Task: give the experimental result for Na5Fe2CoF14.
Answer: magnetic order ferrimagnetic

Q: What magnetic order has been measured for Nd0.75Bi0.25MnO3 (Pnma, orthorhombic perovskite, with competing weak ferromagnetism)?
A: antiferromagnetic.

Q: What magnetic order has been measured for FePS3 (zigzag type)?
A: antiferromagnetic.

Task: give the experimental result for CrAlGe (Fddd, polycrystal, TiSi2 type).
Answer: magnetic order ferromagnetic

Q: What magnetic order has been measured for FeO(OH) (lepidocrocite (gamma))?
A: antiferromagnetic.

Q: What magnetic order has been measured for Cr2O5?
A: antiferromagnetic.

Task: give the experimental result for MnCr2S4 (Fd-3m, spinel, canted Yafet-Kittel below 5.5 K).
Answer: magnetic order ferrimagnetic

Q: What magnetic order has been measured for Mn3Ge (hexagonal, non-collinear 120 degree antichiral)?
A: antiferromagnetic.

Q: What magnetic order has been measured for FeO (rock-salt)?
A: antiferromagnetic.

Task: give the experimental result for GdBa2Cu3O7 (Gd sublattice, slightly oxygen-deficient).
Answer: magnetic order antiferromagnetic

Task: give the experimental result for MnCO3 (rhodochrosite, canted).
Answer: magnetic order antiferromagnetic

Q: What magnetic order has been measured for Cr0.935Fe0.065 (polycrystal, commensurate, Fe atoms clustered)?
A: antiferromagnetic.

Task: give the experimental result for UIrGe (Pnma, TiNiSi type, non-collinear).
Answer: magnetic order antiferromagnetic

Q: What magnetic order has been measured for Gd5Si3.2Sn0.8 (Pnma, polycrystal, Gd5Si4 type orthorhombic, observed just below Curie temperature; minor GdSi-type phase present)?
A: ferromagnetic.

Q: What magnetic order has been measured for Pr2CuO4 (undoped, quasi-2D S=1/2 Heisenberg)?
A: antiferromagnetic.

Task: give the experimental result for Nd0.7Sr0.3MnO3.
Answer: magnetic order ferromagnetic

Q: What magnetic order has been measured for CrVF5?
A: ferrimagnetic.

Q: What magnetic order has been measured for KMnF4 (canted, net moment along c)?
A: antiferromagnetic.

Q: What magnetic order has been measured for GdMn2 (Fd-3m, C15)?
A: antiferromagnetic.

Task: give the experimental result for USnTe.
Answer: magnetic order antiferromagnetic

Task: give the experimental result for V2WO6 (P42/mnm, trirutile, preliminary, same magnetic structure as Cr2WO6, 4.2 K).
Answer: magnetic order antiferromagnetic

Q: What magnetic order has been measured for Co85.5P14.5 (amorphous)?
A: ferromagnetic.

Task: give the experimental result for Na3Ni2SbO6 (C2/m).
Answer: magnetic order antiferromagnetic

Q: What magnetic order has been measured for Gd2Ru2O7 (Fd-3m, pyrochlore)?
A: antiferromagnetic.

Task: give the experimental result for TbPdSn.
Answer: magnetic order antiferromagnetic

Task: give the experimental result for CoCrFeNi.
Answer: magnetic order ferromagnetic

Task: give the experimental result for FeF3 (hexagonal tungsten bronze, non-collinear, three sublattices).
Answer: magnetic order antiferromagnetic

Task: give the experimental result for NiCl2.
Answer: magnetic order antiferromagnetic

Q: What magnetic order has been measured for URh2Si2 (ThCr2Si2 type)?
A: antiferromagnetic.

Task: give the experimental result for CeNi8CoGe4 (I4/mcm, polycrystal, LaFe9Si4 type).
Answer: magnetic order antiferromagnetic

Q: What magnetic order has been measured for FeOOH (goethite, also weakly ferromagnetic)?
A: antiferromagnetic.

Q: What magnetic order has been measured for CoPt3 (cubic, ordered)?
A: ferromagnetic.